Measured properties

In the laboratory, SrVO2.5 (cubic perovskite) shows a unit cell of a = 3.848 Å.
According to lab measurements, Rh5Si3 (orthorhombic) has a unit cell of a = 5.317 Å, b = 10.131 Å, c = 3.895 Å.
In the laboratory, Sr0.8Eu0.2Bi2Ta2O9 (ceramic, layered perovskite) shows a unit cell of a = 5.517 Å, b = 5.504 Å, c = 24.935 Å.
According to lab measurements, TbCo4B (P6/mmm, CeCo4B type, 298 K) has a unit cell of c = 6.864 Å.
According to lab measurements, TbTc2 (P63/mmc, MgZn2 type (C14)) has a unit cell of a = 5.375 Å, c = 8.843 Å.
In the laboratory, K2Sn2Se5 (monoclinic) shows a unit cell of a = 11.613 Å, b = 8.189 Å, c = 11.897 Å.
According to lab measurements, Mg7Si3O12F2 (humite, 298 K) has a unit cell of a = 10.243 Å, b = 20.72 Å, c = 4.735 Å.
According to lab measurements, YBa2Cu3O7 (orthorhombic, oxygen content 7-x, x small) has a unit cell of a = 3.82 Å, b = 3.89 Å, c = 11.7 Å.
In the laboratory, MgSO4(H2O)7 (epsomite) shows a unit cell of a = 11.86 Å, b = 11.99 Å, c = 6.85 Å.
According to lab measurements, Na0.62K0.006Ca0.374Al1.374Si2.626O8 (powder, low plagioclase (andesine), natural crystal) has a unit cell of a = 8.16 Å, b = 12.849 Å, c = 7.119 Å.
In the laboratory, Ca6(AsO4)(AsO3OH)3(PO4)(H2O)15 (R3c, machatschkiite) shows a unit cell of a = 15.127 Å, c = 22.471 Å.
According to lab measurements, KSH (rhombohedral, hexagonal cell, 298 K) has a unit cell of a = 4.95 Å, c = 9.91 Å.
In the laboratory, KMn0.9Co0.1F3 (cubic, 197.1 K) shows a unit cell of a = 4.178 Å.
In the laboratory, RbBr (calculated from density assuming 4 formula units per cubic cell, Avogadro number 6.2e23) shows a unit cell of a = 6.88 Å.
According to lab measurements, Xe2SO3F3AsF6 (P21/n setting) has a unit cell of a = 11.178 Å, b = 8.718 Å, c = 11.687 Å.
In the laboratory, PbGd2S4 (I-43d, cubic, Th3P4 type) shows a unit cell of a = 8.522 Å.